Experimental results

In the laboratory, HoNi2B2C (in the basal plane) shows a Curie-Weiss temperature of 17 K.